Researchers measured Al2O3 (ceramic, grain size 35 um, 99.7% dense) and found that its Vickers hardness is 17 GPa.
When CaCO3 (R-3c, calcite) is measured, the Vickers hardness is 1.4 GPa.
Researchers measured Cr7C3 (load 0.025 kgf) and found that its Vickers hardness is 15 GPa.
When NaCl is measured, the Vickers hardness is 0.206 GPa.
Researchers measured MoS2 (hexagonal, edge plane) and found that its Vickers hardness is 8.82 GPa.
When Al2O3 (R-3c, sapphire, 1 kgf load) is measured, the Vickers hardness is 17.4 GPa.
Researchers measured Si and found that its Vickers hardness is 8 GPa.
When Al2O3 (corundum) is measured, the Vickers hardness is 19.613 GPa.
Researchers measured SiC (ceramic) and found that its Vickers hardness is 24 GPa.
Researchers measured Fe40Ni38Mo4B18 (amorphous, Meyer hardness, 1.08 HV) and found that its Vickers hardness is 7.992 GPa.
When Si3N4 (ceramic, hot-pressed at 1700 C, mostly β with some α, glassy phase, load over projected area) is measured, the Vickers hardness is 16.5 GPa.
Researchers measured VC0.87 (polycrystal, annealed, ordered with V8C7 phase, hot pressed) and found that its Vickers hardness is 30.5 GPa.
When Ge ((111) face, Meyer hardness, 1.08 HV, load about 2 N) is measured, the Vickers hardness is 7.776 GPa.
When Si3N4 (ceramic, 98 N load, approximate) is measured, the Vickers hardness is 13 GPa.
When SiC (ceramic, α and β mixture, post-HIP, Al aid, 1 kg load, 15 s, 1273 K) is measured, the Vickers hardness is 10 GPa.
Researchers measured TiC (ceramic, 1273 K) and found that its Vickers hardness is 4 GPa.